TiO2 (powder, molecular adsorption, for N2) | experimental | heat of adsorption 11 kJ/mol
Os ((0001) face, for CO) | experimental | heat of adsorption 139 kJ/mol
Ru ((0001) face, for N2) | experimental | heat of adsorption 32 kJ/mol
Pt (for Ar) | experimental | heat of adsorption 14 kJ/mol
Pd (film, evaporated film, for O2) | experimental | heat of adsorption 280 kJ/mol
NaCl (second-law, tracer amounts, for HfCl4) | experimental | heat of adsorption 99 kJ/mol
Ag (metal-H bond energy, relative to free H atom, for H, 298 K) | experimental | heat of adsorption 239 kJ/mol
Pd ((111) face, initial differential heat per O2 molecule, dissociative adsorption, for O2, 300 K) | experimental | heat of adsorption 205 kJ/mol
C (graphite, for Ne) | experimental | heat of adsorption 3.1 kJ/mol
Ni ((110) face, desorption activation energy, beta2 state, for H2) | experimental | heat of adsorption 90 kJ/mol